(PbMg0.3333Nb0.6667O3)0.65(PbTiO3)0.35 (at 633 nm, poled along <001>, in the basal plane, 298 K) by measurement -> refractive index 2.602